Experiments find that Pd(OH)2 has a formation enthalpy of -94.4 kcal/mol.
Experiment gives CoP (298 K) a formation enthalpy of -30 kcal/mol.
Experiment gives PH4Cl (298 K) a formation enthalpy of -34.7 kcal/mol.
Experiments find that BaH2 (orthorhombic, C29 type) has a formation enthalpy of -40.9 kcal/mol.
Experiment gives ZnSO4(H2O)6 (298 K) a formation enthalpy of -663.3 kcal/mol.
Experiments find that CaF2 (298 K) has a formation enthalpy of -291.5 kcal/mol.
Experiment gives Ag2SO4 (298 K) a formation enthalpy of -171.4 kcal/mol.
Experiment gives MgO a formation enthalpy of -142.9 kcal/mol.
Experiment gives UBrCl2 (relative to gaseous Br2 or I2, inferred from tabulated entropies, 298 K) a formation enthalpy of -202.1 kcal/mol.
Experiments find that CsBr (298 K) has a formation enthalpy of -94.64 kcal/mol.
Experiment gives La2O3 (298 K) a formation enthalpy of -428.6 kcal/mol.
Experiments find that NaF (291 K) has a formation enthalpy of -135.95 kcal/mol.
Experiments find that CrAl7 (298 K) has a formation enthalpy of -22.4 kcal/mol.
Experiments find that NH4Br (solid, 298 K) has a formation enthalpy of -64.57 kcal/mol.
Experiment gives ZnCl2 (298 K) a formation enthalpy of -97.3 kcal/mol.
Experiments find that CuO (298 K) has a formation enthalpy of -38.42 kcal/mol.
Experiment gives Sb2S3 (orange, 298 K) a formation enthalpy of -36 kcal/mol.
Experiment gives La(OH)3 a formation enthalpy of -345 kcal/mol.
Experiments find that RbH (Fm-3m, rock-salt, 298 K) has a formation enthalpy of -12 kcal/mol.
Experiment gives Na3Hg2 (298 K) a formation enthalpy of -21.9 kcal/mol.
Experiment gives CuCl (298 K) a formation enthalpy of -34.1 kcal/mol.
Experiment gives MgO a formation enthalpy of -143.4 kcal/mol.
Experiment gives PtS (298 K) a formation enthalpy of -18 kcal/mol.
Experiment gives SnO (298 K) a formation enthalpy of -69.1 kcal/mol.
Experiments find that CuCN has a formation enthalpy of 22.05 kcal/mol.
Experiment gives ZrN (Fm-3m, NaCl type, 298 K) a formation enthalpy of -82.2 kcal/mol.
Experiments find that PbSO4 (298 K) has a formation enthalpy of -219.5 kcal/mol.
Experiments find that FeCr2O4 (298 K) has a formation enthalpy of -338.09 kcal/mol.
Experiments find that Ni6S5 (298 K) has a formation enthalpy of -105.6 kcal/mol.
Experiments find that KCNS (298 K) has a formation enthalpy of -48.62 kcal/mol.
Experiments find that Ni5P2 (298 K) has a formation enthalpy of -97.7 kcal/mol.
Experiment gives FeS2 (pyrite, 298 K) a formation enthalpy of -42.6 kcal/mol.